Reported measurements

composition	unit cell (measured)
(Ti0.5Nb0.5)2AlC (powder, MAX phase)	c = 13.79 Å
Th7Fe3 (hexagonal, Th7Co3 type)	a = 9.85 Å, c = 6.15 Å
CeZn (Pm-3m, B2)	a = 3.71 Å
Ni6Al2(CO3)(OH)16(H2O)4 (takovite)	a = 6.04 Å, c = 45.16 Å
LaRu4Sb12 (Im-3, filled skutterudite, Sb flux grown)	a = 9.274 Å
Mn3Ag0.5Co0.5N (Pm-3m, polycrystal, antiperovskite, 298 K)	a = 3.942 Å
K4Na4(Al8Si8O32)(H2O)10 (amicite)	a = 10.226 Å, b = 10.422 Å, c = 9.884 Å
Ru2Ge3 (tetragonal Ru2Si3 type)	a = 5.709 Å
TiH2 (face-centred tetragonal, low-temperature form, below 37 C)	a = 4.528 Å, c = 4.279 Å
Ga2Te3 (defect zinc blende)	a = 5.88 Å
Sb2Te (trigonal)	a = 4.274 Å, c = 17.652 Å
TiSb2 (I4/mcm, CuAl2 type (C16))	a = 6.65 Å, c = 5.8 Å
Li (P63/mmc, hcp, low-temperature phase, below -193 C)	a = 3.111 Å
K4SrU3O12 (Im-3m, B-site ordered perovskite)	a = 8.582 Å
Mg0.648Mn0.162Fe2.190O4 (Fd-3m, ceramic, spinel, as fired, quenched in air from 900 C, oxygen content 4+gamma)	a = 8.391 Å
ZnO (P63mc, film, wurtzite, strained sprayed film on glass, 0.125 M precursor, 298 K)	c = 5.178 Å